Measurements on Cs2AgTbCl6 (Fm-3m, elpasolite (cubic K2NaAlF6 type)) yield a unit cell of a = 10.735 Å.
Measurements on UPb (body-centered tetragonal, 48-atom cell) yield a unit cell of a = 11.04 Å, c = 10.6 Å.
Measurements on Ni2MnGa (Fm-3m, powder, L21) yield a unit cell of a = 5.835 Å.
By experiment, one obtains for Cu a unit cell of a = 3.61 Å.
By experiment, one obtains for Nd2NiO4 (monoclinic) a unit cell of a = 3.92 Å, b = 6.16 Å, c = 3.77 Å.
By experiment, one obtains for Y2RuB6 (powder, Y2ReB6 type) a unit cell of a = 9.15 Å, b = 11.514 Å, c = 3.65 Å.
By experiment, one obtains for FeSi2Se4 (hexagonal) a unit cell of a = 3.615 Å, c = 6.048 Å.
Measurements on Cr0.25Ni0.45Fe2.3O4 (Fd-3m, powder, spinel) yield a unit cell of a = 8.359 Å.
Measurements on HCs3(TiO)4(GeO4)3(H2O)4 (tetragonal pharmacosiderite, approximate value) yield a unit cell of a = 11.2 Å.
By experiment, one obtains for Ca2(BN2)Cl (orthorhombic) a unit cell of a = 11.657 Å.
Measurements on LaNi3In6 yield a unit cell of a = 4.388 Å, b = 7.574 Å, c = 12.11 Å.
By experiment, one obtains for CdTl2Se4 (hexagonal, 298 K) a unit cell of a = 4.28 Å, c = 6.67 Å.
By experiment, one obtains for Au4Mn (I4/m, D1a) a unit cell of a = 6.45 Å, c = 4.03 Å.
By experiment, one obtains for CuSe (P63/mmc, klockmannite (covellite type)) a unit cell of a = 3.939 Å, c = 17.25 Å.
By experiment, one obtains for NaF (Fm-3m, NaCl type, derived from density with Avogadro number 6.2e23) a unit cell of a = 4.6 Å.
Measurements on SiO2 (α-quartz, 298 K) yield a unit cell of a = 4.914 Å, c = 5.405 Å.
Measurements on TiCo2 (hexagonal) yield a unit cell of a = 4.725 Å, c = 15.401 Å.
Measurements on SnTe (Fm-3m, rock salt, 300 K) yield a unit cell of a = 6.303 Å.
By experiment, one obtains for Mg (P63/mmc, polycrystal, hcp, minor phase in as-cast Mg-Ni-Cu(-Y) alloy) a unit cell of a = 3.209 Å.
Measurements on CdGa2Te4 (disordered zincblende, phase formed above 590 K) yield a unit cell of a = 6.09 Å.
By experiment, one obtains for Zn(ClO4)2(H2O)6 (hexagonal) a unit cell of a = 15.52 Å, c = 5.2 Å.
Measurements on AuGa2 (Fm-3m, fluorite) yield a unit cell of a = 6.063 Å.
Measurements on Cd0.455Au0.545 yield a unit cell of a = 5.48 Å, c = 12.62 Å.
By experiment, one obtains for FeSn (β, hP6) a unit cell of a = 5.3 Å.
Measurements on Rb2CsTbF7 (cubic, (NH4)3ZrF7 type) yield a unit cell of a = 9.529 Å.
Measurements on FeSi2 (α, tetragonal) yield a unit cell of a = 2.684 Å, c = 5.128 Å.
Measurements on CeTi2O6 yield a unit cell of a = 9.84 Å, b = 3.75 Å, c = 6.91 Å.
By experiment, one obtains for Nd3Si1.25Se7 (hexagonal) a unit cell of a = 10.476 Å, c = 6.027 Å.
Measurements on SrAl3(PO4)(SO4)(OH)6 (svanbergite) yield a unit cell of a = 6.992 Å, c = 16.567 Å.
Measurements on Zn (hexagonal) yield a unit cell of a = 2.66 Å, c = 4.95 Å.
By experiment, one obtains for Nb0.823Sn0.177 (Pm-3n, beta-W type, Nb-rich, 82.3 at.% Nb) a unit cell of a = 5.282 Å.
By experiment, one obtains for Mg1.78Fe0.22Si2O6 (orthopyroxene) a unit cell of a = 18.238 Å, b = 8.828 Å, c = 5.184 Å.